Reported measurements

Task: give the experimental result for CaVO(Si4O10)(H2O)4 (pentagonite).
Answer: density 2.33 g/cm³

Task: give the experimental result for Ag2Pb2Pd9S4 (tetragonal, calculated from X-ray cell).
Answer: density 9.81 g/cm³

Q: What density has been measured for W0.64N (P63, film, δ_H^III, X-ray density from approximate composition)?
A: 11 g/cm³.

Task: give the experimental result for Al9Co2Sr (P6/mmm).
Answer: density 3.49 g/cm³

Task: give the experimental result for TiS.
Answer: density 4.57 g/cm³

Task: give the experimental result for V3Si (Pm-3n, cubic, beta-W type).
Answer: density 5.67 g/cm³

Q: What density has been measured for Na4P2O7(H2O)10 (printed as relative density)?
A: 1.82 g/cm³.

Q: What density has been measured for Hg7InS6Cl5 (triclinic, calculated from X-ray cell)?
A: 6.597 g/cm³.

Q: What density has been measured for SbI3?
A: 4.93 g/cm³.

Q: What density has been measured for Ba2Zn2Fe12O22 (Y-type, X-ray density)?
A: 5.46 g/cm³.

Task: give the experimental result for PrB6 (X-ray density, nominal MB6).
Answer: density 4.84 g/cm³

Q: What density has been measured for Na3In2(PO4)3 (monoclinic, X-ray density)?
A: 4.048 g/cm³.

Task: give the experimental result for Zr2S3.
Answer: density 4.29 g/cm³

Q: What density has been measured for Ba2PuPaO6 (cubic)?
A: 8.34 g/cm³.

Q: What density has been measured for Tm3Fe5O12 (Ia-3d, garnet)?
A: 6.95 g/cm³.

Q: What density has been measured for Gd2O2S (ceramic, Ce,Pr,F-doped)?
A: 7.3 g/cm³.

Task: give the experimental result for CuFeS2 (I-42d, chalcopyrite, typical value for natural mineral).
Answer: density 4.19 g/cm³

Q: What density has been measured for CaCO3 (R-3c, calcite, specific gravity relative to water)?
A: 2.72 g/cm³.

Q: What density has been measured for NaMnO4(H2O)3?
A: 1.972 g/cm³.

Q: What density has been measured for SiC (α, wurtzite type)?
A: 3.21 g/cm³.

Q: What density has been measured for Y2(SO4)3?
A: 2.606 g/cm³.

Task: give the experimental result for KIO4 (tetragonal).
Answer: density 3.618 g/cm³

Q: What density has been measured for In (printed as specific gravity)?
A: 7.3 g/cm³.

Task: give the experimental result for PbS (Fm-3m, galena, from specific gravity).
Answer: density 7.5 g/cm³

Task: give the experimental result for KNbO3 (orthorhombic).
Answer: density 4.617 g/cm³

Task: give the experimental result for Mo (metal wire).
Answer: density 10.2 g/cm³

Q: What density has been measured for NbC?
A: 7.83 g/cm³.

Task: give the experimental result for Al.
Answer: density 2.708 g/cm³

Q: What density has been measured for Y2(SO4)3(H2O)8 (C2/c, monoclinic)?
A: 2.558 g/cm³.

Task: give the experimental result for GaN.
Answer: density 6.07 g/cm³

Task: give the experimental result for Ba2GeTe5 (orthorhombic).
Answer: density 5.863 g/cm³

Task: give the experimental result for SiO2 (β-tridymite, 473 K).
Answer: density 2.22 g/cm³